Experiments find that Re (4f7/2, for Re) has a core-level binding energy of 40 eV.
Experiment gives TiO2 (1s, for O) a core-level binding energy of 530 eV.
Experiments find that Rh (3d5/2, for Rh) has a core-level binding energy of 307.5 eV.
Experiments find that Nb (2s, for Nb) has a core-level binding energy of 2698 eV.
Experiments find that U (4d5/2, for U) has a core-level binding energy of 736.5 eV.
Experiment gives Li (1s, for Li) a core-level binding energy of 55.1 eV.
Experiment gives CeO2 (Fm-3m, film, fluorite, O 1s, lattice oxygen component, for O) a core-level binding energy of 529.3 eV.
Experiments find that GaAs (3d, cleaved surface, for As) has a core-level binding energy of 41.3 eV.
Experiment gives Sb2O3 (4d, for Sb) a core-level binding energy of 34.8 eV.
Experiments find that LiMn2O4 (2p3/2, second of three components, for Mn) has a core-level binding energy of 642.5 eV.
Experiments find that ZnO (2p3/2, typical value, for Zn) has a core-level binding energy of 1021.6 eV.
Experiment gives C (graphite, C 1s, for C) a core-level binding energy of 284.4 eV.
Experiments find that Sr (L3 (2p3/2), for Sr) has a core-level binding energy of 1940 eV.
Experiments find that TiO2 (I41/amd, film, anatase, O 1s, lattice Ti-O component, oxygen-deficient film, for O) has a core-level binding energy of 530.1 eV.
Experiments find that SiO2 (amorphous, film, Si 2p, C 1s reference 285.0 eV, PECVD film with slight N content, for Si) has a core-level binding energy of 103.6 eV.
Experiments find that Ta (3p1/2, for Ta) has a core-level binding energy of 2466 eV.
Experiment gives MgSO4 (O 1s, for O) a core-level binding energy of 531.1 eV.
Experiments find that Al (2p, doublet unresolved, for Al) has a core-level binding energy of 73 eV.
Experiment gives TeBr4 (4d, for Te) a core-level binding energy of 44 eV.
Experiment gives Li2CO3 (Li 1s, for Li) a core-level binding energy of 55.3 eV.
Experiments find that Bi2O3 (4f5/2, referenced to C 1s at 285 eV, for Bi) has a core-level binding energy of 164.9 eV.
Experiments find that NiO (powder, O 1s, lattice oxygen, unmilled powder, for O) has a core-level binding energy of 529.4 eV.
Experiment gives MgFe2O4 (Fd-3m, powder, spinel, Mg 1s, tetrahedral component, nanocrystalline powder, for Mg) a core-level binding energy of 1306.3 eV.
Experiments find that Rb (4p1/2, for Rb) has a core-level binding energy of 15 eV.
Experiments find that ZnTe (3d, for Zn) has a core-level binding energy of 10 eV.
Experiment gives Al2O3 (film, 2p, thin oxide film on Al metal, Fermi edge coupled, for Al) a core-level binding energy of 75.6 eV.
Experiments find that C (monolayer, graphene, 1s, neutral (undoped) graphene, for C) has a core-level binding energy of 284.4 eV.
Experiments find that BaTiO3 (2p3/2, for Ti) has a core-level binding energy of 458 eV.
Experiment gives Po (5p1/2, for Po) a core-level binding energy of 132 eV.
Experiment gives LaNi5 (P6/mmm, CaCu5 type, 3d5/2, relative to Fermi level, for La) a core-level binding energy of 836 eV.
Experiment gives Lu (4s, for Lu) a core-level binding energy of 506.8 eV.
Experiments find that Sb2O3 (4p, for Sb) has a core-level binding energy of 101 eV.